LiNbO3 (298 K) | lab-measured | piezoelectric coefficient d31 -0.864 pC/N
ZnS (hexagonal 6mm) | lab-measured | piezoelectric coefficient d31 -1.13 pC/N
CdS | lab-measured | piezoelectric coefficient d31 -5.18 pC/N
PbNb2O6 (ceramic, poled ceramic) | lab-measured | piezoelectric coefficient d31 -9 pC/N
BaTiO3 (tetragonal, 298 K) | lab-measured | piezoelectric coefficient d31 -35 pC/N
BaTiO3 | lab-measured | piezoelectric coefficient d31 -30 pC/N
Ba0.78Ca0.13Pb0.09TiO3 (ceramic, poled) | lab-measured | piezoelectric coefficient d31 -17 pC/N
BaTiO3 (tetragonal, 298 K) | lab-measured | piezoelectric coefficient d31 -34.5 pC/N
BaTiO3 | lab-measured | piezoelectric coefficient d31 -34.5 pC/N
Bi4Ti3O12 (ceramic, poled ceramic) | lab-measured | piezoelectric coefficient d31 -2 pC/N
(PbMg0.3333Nb0.6667O3)0.67(PbTiO3)0.33 (poled, small signal) | lab-measured | piezoelectric coefficient d31 -1335 pC/N
BaTiO3 | lab-measured | piezoelectric coefficient d31 -35 pC/N